The energy gap is 2.92 eV for CsInSnS4 and 2.17 eV for Na4SnSe4.